## Sm(NO3)3 (298 K)
Measured results
formation enthalpy: -290 kcal/mol

## AgF(H2O)2 (298 K)
Measured results
formation enthalpy: -191 kcal/mol

## Na2H2P2O7 (298 K)
Measured results
formation enthalpy: -663 kcal/mol

## SiO2 (amorphous, 298 K)
Measured results
formation enthalpy: -216 kcal/mol

## RbBr (Fm-3m, NaCl structure, 298 K)
Measured results
formation enthalpy: -94 kcal/mol

## POBr3
Measured results
formation enthalpy: -106 kcal/mol

## Ga2Se3 (298 K)
Measured results
formation enthalpy: -105 kcal/mol

## SnO (from crystalline Sn)
Measured results
formation enthalpy: -67 kcal/mol

## ThS1.03 (298 K)
Measured results
formation enthalpy: -96 kcal/mol

## CuFeO2 (298 K)
Measured results
formation enthalpy: -122 kcal/mol

## ZnP2 (298 K)
Measured results
formation enthalpy: -24 kcal/mol

## LiHg2
Measured results
formation enthalpy: -25 kcal/mol